{"formula": "NH4F (solid)", "source": "experimental", "heat of fusion [kJ/mol]": 12.6}
{"formula": "Ga (Cmce, α-Ga)", "source": "experimental", "heat of fusion [kJ/mol]": 5.5898}